Reported measurements

Al (commercial purity) by measurement -> density 2.7 g/cm³